Experiments find that BaS (cubic) has a standard entropy of 78 J/(mol K).

Experiments find that MoO2 (298 K) has a standard entropy of 46 J/(mol K).

Experiments find that Dy (α, 298 K) has a standard entropy of 75 J/(mol K).

Experiments find that AgTlS (298 K) has a standard entropy of 137 J/(mol K).

Experiments find that Mg2SiO4 (olivine, 298 K) has a standard entropy of 95 J/(mol K).

Experiment gives CdI2 (298.15 K) a standard entropy of 161 J/(mol K).

Experiment gives YbF3 (orthorhombic) a standard entropy of 111 J/(mol K).

Experiment gives Ag2CrO4 (298 K) a standard entropy of 217 J/(mol K).